Gap
- rhenium disilicide (ReSi₂): 0.13 eV
- MoRe: 0 eV